Reported measurements

## HgTe
Measured results
zone-centre TO phonon: 3.5 THz

## SrO (Fm-3m, NaCl type)
Measured results
zone-centre TO phonon: 6.3 THz

## Sn (Fd-3m, α, 90 K)
Measured results
zone-centre TO phonon: 6 THz

## GaAs
Measured results
zone-centre TO phonon: 8.2 THz